Experimental results

In the laboratory, CaFeSi2O6 (C2/c, hedenbergite, 298 K) shows a standard entropy of 170.3 J/(mol K).
In the laboratory, Sn (tetragonal, 298 K) shows a standard entropy of 51.2 J/(mol K).
In the laboratory, V6O11 (298 K) shows a standard entropy of 322.38 J/(mol K).
In the laboratory, CdCl2 (298 K) shows a standard entropy of 118 J/(mol K).
According to lab measurements, Cu4SnS4 (298 K) has a standard entropy of 266.5 J/(mol K).
According to lab measurements, CsI (298.15 K) has a standard entropy of 123.05 J/(mol K).
In the laboratory, KAl3Si3O10(OH)2 (muscovite, 298 K) shows a standard entropy of 288.8 J/(mol K).
According to lab measurements, BeO (298 K) has a standard entropy of 14.1 J/(mol K).